Values from experiment

composition	density (measured) [g/cm³]
BeO (discontinuous fibre)	2.9
Cu2O (cuprite, approximate value)	6
ErIn3S6 (Pbam, orthorhombic, directly measured density)	4.8
Mn(OH)2 (P-3m1, pyrochroite, mineral crystals, specific gravity)	3.2
KGaSnS4 (cubic)	3.2
SrNa2Al4Si4O16 (stronalsite, minor Ba present)	3
Al3(UO2)(PO4)3(OH)2(H2O)13 (moreauite, monoclinic, calculated from X-ray cell)	2.6
P (red-IV, tetragonal)	2.3
SiC (particles or whiskers)	3.2
CaCo0.5Re0.5O3 (perovskite, from unit-cell volume)	6
Pb0.92La0.08Zr0.65Ti0.35O3 (ceramic)	7.8
SiO2 (amorphous, 293 K)	2.2